Measured properties

| compound | unit cell, measured |
|---|---|
| Mn3AlN (polycrystal, 298 K) | a = 3.854 Å |